Laboratory data

Experiments find that SrAlF4(OH)(H2O) (at 589 nm, tikhonenkovite, greatest principal value) has a refractive index of 1.458.